Measured properties

| compound | refractive index, measured |
|---|---|
| CaSO4(H2O)2 (at 589 nm, gypsum, least principal value, 378 K) | 1.518 |
| CaNi(CN)4(H2O)5 (at 546 nm, orthorhombic, greatest principal value) | 1.645 |
| Zn4(Si2O7)(OH)2(H2O) (at 589 nm, hemimorphite, anisotropic crystal) | 1.62 |
| HIO3 (at 350 nm, α, greatest principal value, 293 K) | 2.1485 |
| GeO2 (amorphous, at 587.1 nm) | 1.61 |
| SmF3 (at 589 nm) | 1.595 |
| MgSb2O6 (at 589 nm, bystromite) | 1.885 |
| CaMgSiO4 (at 589 nm, monticellite, least principal value) | 1.64 |
| MgSO4(H2O)6 (at 589 nm, hexahydrite, least principal value) | 1.426 |
| Ca3Ga2Ge4O14 (at 589 nm, greatest principal value) | 1.8239 |
| (NH4)2Fe(SO4)2(H2O)6 (at 589 nm, monoclinic, greatest principal value, 298 K) | 1.499 |
| H5CuF7(H2O)6 (at 589 nm, middle principal value) | 1.44 |
| Na3AlF6 (at 589 nm, cryolite, greatest principal value) | 1.339 |
| FeWO4 (P2/c, ferberite, in infrared light, greatest principal value) | 2.414 |
| Pb5(PO4)3Cl (at 589 nm, pyromorphite, in the basal plane) | 2.06 |
| CaSO4 (at 589 nm, soluble anhydrite, along c) | 1.548 |
| Ca2Mg5Si8O22(OH)2 (at 589 nm, tremolite, single value listed for anisotropic crystal) | 1.61 |
| MgSiO3 (at 589 nm, enstatite (orthorhombic), natural mineral, low-iron end, greatest principal value) | 1.665 |
| BaTiO3 (perovskite, in the basal plane) | 2.4 |
| CaCO3 (Pnma, at 589 nm, aragonite, E parallel to a axis, middle principal value) | 1.681 |
| ZnTe (at 616 nm, 298 K) | 3.005 |
| Zr2O(SO4)3(H2O)5 (at 589 nm, monoclinic, greatest principal value) | 1.67 |
| Al2SiO4F2 (at 589 nm, topaz, natural crystal, middle principal value) | 1.6181 |
| LiAlSi2O6 (C2, at 589 nm, spodumene, least principal value) | 1.653 |
| CaF2 (at 190 nm) | 1.5 |
| Na2Fe(SO4)2(OH)(H2O)3 (Pnma, at 589 nm, sideronatrite, least principal value) | 1.508 |
| CaF2 (at 435 nm, Eu-activated) | 1.44 |
| Ca5Mn(Si3O9)2 (P-1, at 589 nm, dalnegorskite, natural sample, some Fe on Mn site, greatest principal value) | 1.65 |
| Na6Mo7O24(H2O)22 (at 589 nm, middle principal value, 298 K) | 1.627 |
| Ba(NH2SO3)2 (at 589 nm, middle principal value) | 1.599 |
| Al2OSiO4 (at 589 nm, β, middle principal value) | 1.639 |
| CdSe (at 3000 nm, hexagonal) | 2.5 |